[measured] PrB4 (300 K): resistivity = 40.3 μΩ cm